Measured properties

Q: What density has been measured for CaO (lime, periclase group)?
A: 3.3 g/cm³.

Q: What density has been measured for SrZrO3 (perovskite, from unit-cell volume)?
A: 5.5 g/cm³.

Task: give the experimental result for Be (291 K).
Answer: density 1.9 g/cm³

Q: What density has been measured for MnCl2(H2O)4 (given as specific gravity)?
A: 2 g/cm³.

Q: What density has been measured for Al2SiO5 (Pnma, sillimanite, specific gravity, natural gem material)?
A: 3.2 g/cm³.

Task: give the experimental result for MnMgSi2O6 (kanoite).
Answer: density 3.7 g/cm³

Task: give the experimental result for V2O3 (rhombohedral).
Answer: density 4.8 g/cm³

Q: What density has been measured for Ba(ClO3)2(H2O)?
A: 3.2 g/cm³.